According to lab measurements, NiBr2(NH3)6 has a Néel temperature of 0.7 K. According to lab measurements, TbMo6Se8 (Chevrel phase) has a Néel temperature of 1 K. In the laboratory, K4MnCl6 shows a Néel temperature of 0.44 K. In the laboratory, UAs2 (P4/nmm, Cu2Sb type, susceptibility maximum) shows a Néel temperature of 283 K. In the laboratory, Fe0.749Mn0.251Cl2 shows a Néel temperature of 13 K. In the laboratory, NdMnO3 (polycrystal) shows a Néel temperature of 88 K. In the laboratory, CaCo2P2 (I4/mmm, powder, ThCr2Si2 type, approximate value) shows a Néel temperature of 80 K. According to lab measurements, Er (hexagonal sites) has a Néel temperature of 85 K. In the laboratory, MnF2 (P42/mnm, rutile) shows a Néel temperature of 67 K. In the laboratory, FeOOH (akaganeite) shows a Néel temperature of 295 K. In the laboratory, USb (varies with specimen stoichiometry) shows a Néel temperature of 213 K. According to lab measurements, Fe3BO6 (weak ferromagnet (canted)) has a Néel temperature of 508 K.